formula, source, transverse speed of sound [km/s]
"Ge (Fd-3m, diamond, along [100])", measured, 3.54
"(Mn0.06Fe0.74Mg0.13Ca0.07)3Al2Si3O12 (Ia-3d, garnet, displacement along [001], along [110])", measured, 4.67
"BN (F-43m, zinc blende, C44 mode, derived from elastic constants, along [110], 300 K)", measured, 11.8
"Mg0.85Fe0.15SiO3 (orthopyroxene, displacement along [-101], along [101])", measured, 4.898
"GeO2 (amorphous, 290 K)", measured, 2.21
"Au (quasi-isotropic, 298 K)", measured, 1.176
"SmCrO3 (polarized along a, along c, 298 K)", measured, 3.55
"Be4B (ceramic, contains BeO and BeB2 impurities, some porosity)", measured, 8.38
"V (polarized along [1-10], along [110], 293 K)", measured, 3.011
"CdTe (F-43m, zincblende, TA2 branch, along [110])", measured, 1.86
Ti (iodide titanium crystal bar), measured, 3.1
"CaCO3 (Pnma, aragonite)", measured, 3.65
"CaCO3 (R-3c, calcite, Hill average from measured single-crystal stiffnesses, 298 K)", measured, 3.425
"Na0.42Ca0.58Al1.58Si2.42O8 (plagioclase, displacement along [001], along [110])", measured, 2.89
TeO2 (along [110]), measured, 0.62
"Co2SiO4 (isotropic average from elastic moduli, 300 K)", measured, 3.621
"Mn1.65Fe1.305Mg0.006Ca0.039Al2Si3O12 (Ia-3d, polycrystal, garnet, Hill average from single-crystal data)", measured, 4.77
"Li2GeO3 (polarised along c, along a)", measured, 3.72
"FeS2 (Pa-3, pyrite)", measured, 5.45
"Sr(NO3)2 (Hill average of single-crystal elastic constants, 298 K)", measured, 2.152
"Na0.91Ca0.09Al1.09Si2.91O8 (plagioclase, displacement along [100], along [001])", measured, 3.19
"C (diamond, along [111], 293 K)", measured, 12
"Ba8Al15Si31 (sample B, density 3.296 g/cm3, 298 K)", measured, 3.58
"InP (F-43m, zincblende, one of two shear modes, 300 K)", measured, 3.103
"Ni (isotropic average from elastic moduli, 298 K)", measured, 3.15
"SiO2 (amorphous, fused quartz)", measured, 3.75
"NiFe2O4 (Fd-3m, polycrystal, spinel)", measured, 3.66
"Se70Ge30 (amorphous, glass)", measured, 1.2
"Mg2SiO4 (forsterite, displacement along [100], along [010])", measured, 5.01
"SrCl2 (Fm-3m, fluorite, isotropic Hill average from single-crystal constants, 300 K)", measured, 2.168
"Cd (isotropic solid, 293 K)", measured, 1.5
"Nd3Ga5O12 (Ia-3d, garnet, Hill average of single-crystal elastic constants, 293 K)", measured, 3.554